{"formula": "CdP4 (CdP4 type, monoclinic)", "source": "experimental", "monoclinic angle β [°]": 80}
{"formula": "Ca3(AlO2)6(SiO2)18(H2O)16 (epistilbite)", "source": "experimental", "monoclinic angle β [°]": 125}
{"formula": "Ag3Pb6(Sb8Bi3)S24 (holubite, monoclinic)", "source": "experimental", "monoclinic angle β [°]": 90}
{"formula": "Ga4SnS7 (monoclinic)", "source": "experimental", "monoclinic angle β [°]": 107}